Measured properties

composition, source, magnetic order
"Fe3Pt (Pm-3m, L1_2, atomically ordered)", lab-measured, ferromagnetic
GdNiSn, lab-measured, antiferromagnetic
La0.35Ca0.65MnO3, lab-measured, antiferromagnetic
DyFeO3 (below the spin-reorientation temperature; weak spontaneous moment along c above it), lab-measured, antiferromagnetic
"ErMo6S8 (Chevrel phase, rhombohedral)", lab-measured, antiferromagnetic
YBa2Cu3O6.2, lab-measured, antiferromagnetic
"NdMg (Pm-3m, cubic)", lab-measured, antiferromagnetic
Zn0.4Mn2.6O4, lab-measured, ferrimagnetic
"MnF2 (P42/mnm, rutile, two-sublattice, corner and centre spins antiparallel)", lab-measured, antiferromagnetic
"CeSb0.70Te0.28 (Fm-3m, rocksalt)", lab-measured, antiferromagnetic
Fe7Se8 (NiAs-type superstructure), lab-measured, ferrimagnetic
"KFe4Sb12 (Im-3, filled skutterudite, itinerant)", lab-measured, ferromagnetic
MnO (NaCl type), lab-measured, antiferromagnetic
CoCl2 (layered hexagonal), lab-measured, antiferromagnetic
"NpFe4P12 (Im-3, filled skutterudite)", lab-measured, ferromagnetic
"ErCrO3 (low-temperature state, below reorientation transition)", lab-measured, antiferromagnetic
"FeCoNi (fcc, arc melted, soft ferromagnet)", lab-measured, ferromagnetic
NiBr2, lab-measured, antiferromagnetic
GdFe5, lab-measured, ferrimagnetic
YCoFe3B, lab-measured, ferromagnetic
"CrI3 (bilayer, undoped, interlayer order)", lab-measured, antiferromagnetic
"MnNb2O6 (Pbcn, columbite)", lab-measured, antiferromagnetic
Nd2Co7Fe7B, lab-measured, ferromagnetic
HoH2, lab-measured, antiferromagnetic
Mg0.2Co0.2Ni0.2Cu0.2Zn0.2O (fcc lattice), lab-measured, antiferromagnetic
"UNiAl (P-62m, ZrNiAl type, weak itinerant)", lab-measured, antiferromagnetic
Sm6Mn23, lab-measured, ferrimagnetic
DyAsO4 (zircon type (orthorhombic below Jahn-Teller transition)), lab-measured, antiferromagnetic
La2CuO4 (observed in some samples), lab-measured, antiferromagnetic
"MnCl2(H2O)4 (P21/c, monoclinic)", lab-measured, antiferromagnetic
V2O3 (monoclinic low-temperature phase), lab-measured, antiferromagnetic
"KMnF3 (powder, G-type; slightly canted spins (weak ferromagnetism) below 81.5 K, 4.2 K)", lab-measured, antiferromagnetic